{"formula": "WSi2 (hexagonal CrSi2 type, 300 K)", "source": "measured", "unit cell": "a = 4.614 Å, c = 6.414 Å"}
{"formula": "N2 (hexagonal, 39 K)", "source": "measured", "unit cell": "a = 4.03 Å, c = 6.59 Å"}
{"formula": "YMnO3 (P63cm, film, hexagonal, compressively strained oxygen-deficient film on Al2O3)", "source": "measured", "unit cell": "c = 10.9 Å"}
{"formula": "LiCl(H2O) (P42/nmc, tetragonal)", "source": "measured", "unit cell": "a = 7.669 Å, c = 7.742 Å"}